Measured properties

compound & method & Knoop hardness [kgf/mm²] \\
\hline
Al23O27N5 (ceramic, AlON) & experiment & 1950 \\
SiC (green SiC abrasive grain) & experiment & 2840 \\